Ge (3d5/2, relative to valence band top, for Ge) by measurement -> core-level binding energy 29.1 eV